formula	Debye temperature (measured) [K]
PbTe	150
LiF (near 0 K, from T^3 law, calorimetric)	730
Ne (solid, fit where Cv is about half the Dulong-Petit value, calorimetric)	63
In (face-centered tetragonal, 298 K)	129
Pt (Debye fit where heat capacity is half the Dulong-Petit value, calorimetric)	230
Sn (tetragonal)	190
Li2WO4 (effective value for W atoms, anhydrous)	172
Fe (chosen to match Debye curve to measured specific heat over a wide temperature range, calorimetric)	453
H (solid, ortho-hydrogen, at T about half the Debye temperature, calorimetric)	105
K (from specific heat between half and 1.5 times theta, calorimetric)	99
Ti (calorimetric)	425
C24NO3(HNO3)2 (from in-plane resistivity, approximate Bloch-Gruneisen behaviour, in the basal plane, resistivity)	218